Ga2.25As0.75Se2.25 is a semiconductor with a band gap of about 1.7 eV. EuSe is known to have a band gap of about 1.8 eV.